Table 5. Band gap of some solids
Material	E_g (eV)
zirconium dodecaboride (ZrB₁₂)	0
URu₄B₄	0
KSr₄B₃O₉	3.91
ytterbium hexaboride (YbB₆)	0.3